As measured, Nb3Sn (Pm-3n, A15, approximate value) is found to have a superconducting temperature of 18 K. La1.85Ba0.15CuO4 (approximate maximum of Tc versus x) was studied experimentally, and its superconducting temperature equals 30 K. Ti0.8599Nb0.0801Mo0.0600 (annealed 1050 C and water quenched) was studied experimentally, and its superconducting temperature equals 4.78 K. GeV3 (Pm-3n, A15) was studied experimentally, and its superconducting temperature equals 6.01 K. CeCu2Si2 (I4/mmm, polycrystal, ThCr2Si2 type, sample with 2000 ppm Fe) was studied experimentally, and its superconducting temperature equals 0.7 K. Tl2Ba2CaCu1.96Co0.04O8 (ceramic, Tl-2212, nominal cations) was studied experimentally, and its superconducting temperature equals 102 K. ZrB12 (Fm-3m, UB12 type) was studied experimentally, and its superconducting temperature equals 5.82 K. As measured, NbN (Fm-3m, polycrystal, delta, B1 (rock-salt), nitrided foil, N/Nb not measured, transition width 0.5 K) is found to have a superconducting temperature of 16.72 K.